Values from experiment

By experiment, one obtains for MgF2 (298 K) a formation enthalpy of -1101 kJ/mol.